Measured properties

- NaF: melting point (measured) 1010 °C
- SbBr3: melting point (measured) 94.2 °C
- W5Si3 (T1 tetragonal): melting point (measured) 2320 °C
- NaHg2: melting point (measured) 354 °C
- Na2Mg3(SO4)4: melting point (measured) 814 °C
- KAlSi2O6 (leucite): melting point (measured) 1686 °C
- YbFeMgO4 (approximate): melting point (measured) 1600 °C
- Na3IrBr6(H2O)12 (orthorhombic): melting point (measured) 100 °C
- Tm (hcp): melting point (measured) 1545 °C
- CaI2: melting point (measured) 754 °C
- CdBr2: melting point (measured) 567.8 °C
- NaClO3 (approximate): melting point (measured) 250 °C